Gd3Fe28.4V0.6 (Nd3(Fe,Ti)29 type) was studied experimentally, and its monoclinic angle β equals 97.01 °. Pu (β, 463 K) was studied experimentally, and its monoclinic angle β equals 92.13 °. Pb2TiOF(SeO3)2Cl (monoclinic) was studied experimentally, and its monoclinic angle β equals 111.19 °. TlCrP2O7 (NaFeP2O7 (I) type) was studied experimentally, and its monoclinic angle β equals 105.93 °.